Reported measurements

In the laboratory, B (658 K) shows a linear thermal expansion coefficient of 8.3 10⁻⁶/K.

According to lab measurements, LaGe2 (polycrystal, 273 to 1073 K) has a linear thermal expansion coefficient of 8.9 10⁻⁶/K.

In the laboratory, CaWO4 (I41/a, scheelite, along c, 293 to 1293 K) shows a linear thermal expansion coefficient of 22 10⁻⁶/K.

According to lab measurements, NaAl11O17 (P63/mmc, β-alumina, Na2O-rich, 6.2-6.8% Na2O, along a) has a linear thermal expansion coefficient of 7.7 10⁻⁶/K.

In the laboratory, Gd (in the basal plane, 310 K) shows a linear thermal expansion coefficient of 6 10⁻⁶/K.

In the laboratory, W0.75Re0.25 (annealed, 773 K) shows a linear thermal expansion coefficient of 4.5 10⁻⁶/K.

In the laboratory, ZnS (β (cubic)) shows a linear thermal expansion coefficient of 6.8 10⁻⁶/K.

According to lab measurements, LiB3O5 (smoothed by quadratic fit in temperature, along c, 473 K) has a linear thermal expansion coefficient of -67 10⁻⁶/K.

In the laboratory, Pd (273 to 1273 K) shows a linear thermal expansion coefficient of 14 10⁻⁶/K.

According to lab measurements, Fe (polycrystal, 99.9+% ingot iron, 294 to 373 K) has a linear thermal expansion coefficient of 12 10⁻⁶/K.

According to lab measurements, Al (500 K) has a linear thermal expansion coefficient of 24 10⁻⁶/K.

In the laboratory, Cd (hexagonal, along c, 298 K) shows a linear thermal expansion coefficient of 48 10⁻⁶/K.

In the laboratory, SiC (ceramic, sintered ceramic of density 3.1 g/cm3) shows a linear thermal expansion coefficient of 3.9 10⁻⁶/K.

According to lab measurements, Be2SiO4 (R-3, phenakite, along c, 298 to 963 K) has a linear thermal expansion coefficient of 6.4 10⁻⁶/K.

According to lab measurements, Sc (in the basal plane, 600 K) has a linear thermal expansion coefficient of 9 10⁻⁶/K.

In the laboratory, BeAl2O4 (Pnma, chrysoberyl, principal axis 2) shows a linear thermal expansion coefficient of 6 10⁻⁶/K.

In the laboratory, Al2O3 (in the basal plane, 1073 K) shows a linear thermal expansion coefficient of 8 10⁻⁶/K.

In the laboratory, ZrN (293 K) shows a linear thermal expansion coefficient of 5.7 10⁻⁶/K.

According to lab measurements, RbI (Fm-3m, NaCl structure, 600 K) has a linear thermal expansion coefficient of 46 10⁻⁶/K.

According to lab measurements, Al0.8Ga0.2PO4 (powder, low-cristobalite, along a) has a linear thermal expansion coefficient of 23 10⁻⁶/K.

According to lab measurements, ZnO (P63mc, wurtzite, tetrapod whiskers) has a linear thermal expansion coefficient of 4 10⁻⁶/K.

In the laboratory, Bi (R-3m, A7, in the basal plane, 293 to 513 K) shows a linear thermal expansion coefficient of 12 10⁻⁶/K.

According to lab measurements, Ag (700 K) has a linear thermal expansion coefficient of 23 10⁻⁶/K.

In the laboratory, HfC (Fm-3m, B1 (NaCl), MC_x) shows a linear thermal expansion coefficient of 6.6 10⁻⁶/K.